compound, source, magnetic anisotropy constant [MJ/m³]
BaFe12O19 (uniaxial constant Ku1), lab-measured, 0.33
"BaZn2Fe16O27 (W-type hexaferrite, 300 K)", lab-measured, 0.25
"FeNi (P4/mmm, film, L10, uniaxial Ku, shape anisotropy corrected, order parameter S about 0.5)", lab-measured, 0.5
"Y1.92Sm0.1Ca0.98Ge0.98Fe4.02O12 (film, uniaxial Ku of [111] epitaxial film, not cubic K1; nominal composition)", lab-measured, 0.000488
"Fe (bcc, K1, 4.2 K)", lab-measured, 0.0548
Fe0.2Co0.15Ni0.65 (653 K), lab-measured, -0.0003
"Ho3Fe5O12 (Ia-3d, garnet, 300 K)", lab-measured, -0.0005
Fe80Si20 (bcc), lab-measured, 0.008
"MgFe2O4 (K1, 298 K)", lab-measured, -0.0025
"Ni (Fm-3m, fcc, 0 K)", lab-measured, -0.126
"Tb22Fe66Co12 (amorphous, film, uniaxial constant Ku)", lab-measured, 0.1
"BaFe18O27 (W-type, uniaxial Ku1, 293 K)", lab-measured, 0.3